{"formula": "SiO2 (amorphous, 300 K)", "source": "experimental", "density [kg/m³]": 2220}
{"formula": "K2CO3 (293 K)", "source": "experimental", "density [kg/m³]": 2428}
{"formula": "AlPO4", "source": "experimental", "density [kg/m³]": 2618}
{"formula": "Al (293 K)", "source": "experimental", "density [kg/m³]": 2707}
{"formula": "Fe (α (bcc), 293 K)", "source": "experimental", "density [kg/m³]": 7870}
{"formula": "Bi (R-3m)", "source": "experimental", "density [kg/m³]": 9747}
{"formula": "C (form other than diamond, 293 K)", "source": "experimental", "density [kg/m³]": 2250}
{"formula": "La3Ga5SiO14 (langasite)", "source": "experimental", "density [kg/m³]": 5724}
{"formula": "CaSO4 (anhydrite, mineral cement in sandstone)", "source": "experimental", "density [kg/m³]": 2978}
{"formula": "W (273 K)", "source": "experimental", "density [kg/m³]": 19372}
{"formula": "Al2SiO5 (Pnma, sillimanite)", "source": "experimental", "density [kg/m³]": 3241}
{"formula": "Au (pure, 293 K)", "source": "experimental", "density [kg/m³]": 19290}
{"formula": "Th (Fm-3m, fcc, 293 K)", "source": "experimental", "density [kg/m³]": 11710}
{"formula": "TiO2 (I41/amd, anatase)", "source": "experimental", "density [kg/m³]": 3830}
{"formula": "Cu (approximate, rounded value)", "source": "experimental", "density [kg/m³]": 9000}
{"formula": "Bi (rhombohedral)", "source": "experimental", "density [kg/m³]": 9803}